Experimental results

formula & method & unit cell \\
\hline
Sn (α) & experiment & a = 6.49 Å \\
LiCrO2 (layered) & experiment & a = 2.9 Å, c = 14.34 Å \\
Tl2Ba2CuO6 (orthorhombic Tl-2201, non-superconducting) & experiment & a = 5.45 Å, b = 5.5 Å, c = 23.15 Å \\
Cu3FeS4 (idaite, hexagonal) & experiment & a = 3.9 Å, c = 16.95 Å \\
HgIn2Te4 (298 K) & experiment & a = 6.19 Å, c = 12.37 Å \\
Mg5(CO3)4(OH)2(H2O)4 (hydromagnesite) & experiment & a = 10.11 Å, b = 8.94 Å, c = 8.38 Å \\
(NH4)3Ta2NI10 (I4/mmm) & experiment & a = 7.62 Å, c = 19.9 Å \\
ZrF2 (orthorhombic) & experiment & a = 4.09 Å, b = 4.91 Å, c = 6.56 Å \\
TeTi (hP4) & experiment & a = 3.84 Å \\
MgSiO3 (orthoenstatite, synthetic end-member) & experiment & a = 18.22 Å, b = 8.81 Å, c = 5.17 Å \\
Sm2Ti2O7 (Fd-3m) & experiment & a = 10.23 Å \\
K0.92Na0.08AlSi3O8 (high-temperature monoclinic alkali feldspar, heat-treated natural sample) & experiment & a = 8.56 Å, b = 13.03 Å, c = 7.17 Å \\
Y3Al5O12 & experiment & a = 12.01 Å \\
La0.3Sr1.4AlTa0.7O5.1 (cubic perovskite) & experiment & a = 3.87 Å \\
KPb4(PO4)3 (P63/m, powder) & experiment & a = 9.83 Å, c = 7.3 Å \\
LiSmS2 (Fm-3m, NaCl type, disordered cations) & experiment & a = 5.59 Å \\